[measured] Al2O3 (ceramic, 99.5% alumina, bulk density 3.85 g/cm3, 673 K): thermal conductivity = 13.6 W/(m K)
[measured] UN (Fm-3m, NaCl type, 1273 K): thermal conductivity = 25.1 W/(m K)